SiSn2S4 is a semiconductor. Its band gap is 2.0 eV. E_g(Ba2In2Si3O10S) = 4.64 eV. The accepted value for the band gap of Mn0.5Cd0.5S is 2.24 eV. For NaSn0.5Fe0.5S2, E_g = 1.5 eV.